composition, source, ordered moment [μB]
"TbCoO3 (Pnma, for Tb, 1.5 K)", measured, 8
"Nd2Co7Fe7B (g site, for Nd, 293 K)", measured, 2.1
CaFe2As2 (for Fe), measured, 0.8
CeIn3 (for Ce), measured, 0.55